By experiment, one obtains for NaF a linear thermal expansion coefficient of 29 10⁻⁶/K.
By experiment, one obtains for Al2O3 (ceramic, 99.5% Al2O3 substrate, 298 to 573 K) a linear thermal expansion coefficient of 6.7 10⁻⁶/K.
Measurements on Pd (600 K) yield a linear thermal expansion coefficient of 14 10⁻⁶/K.
Measurements on BiB3O6 (along a, 173 to 573 K) yield a linear thermal expansion coefficient of -28 10⁻⁶/K.
By experiment, one obtains for Yb0.1Y0.9Al3(BO3)4 (along c, 298 to 573 K) a linear thermal expansion coefficient of 8.5 10⁻⁶/K.
By experiment, one obtains for UO2 (ceramic, porosity 0-5%, 293 to 1255 K) a linear thermal expansion coefficient of 10 10⁻⁶/K.
Measurements on CaSO4(H2O)2 (gypsum, principal value perpendicular to b, along principal axis 3, 298 to 373 K) yield a linear thermal expansion coefficient of 29 10⁻⁶/K.
By experiment, one obtains for SiO2 (P42/mnm, stishovite, along c, 300 K) a linear thermal expansion coefficient of 0.9 10⁻⁶/K.
By experiment, one obtains for SiO2 (amorphous, fused silica, 323 to 673 K) a linear thermal expansion coefficient of 0.54 10⁻⁶/K.
Measurements on SiO2 (quartz, along c, 273 to 391 K) yield a linear thermal expansion coefficient of 8.7 10⁻⁶/K.
Measurements on Al6Si2O13 (mullite, along c) yield a linear thermal expansion coefficient of 5.7 10⁻⁶/K.
By experiment, one obtains for WC (1273 K) a linear thermal expansion coefficient of 5.4 10⁻⁶/K.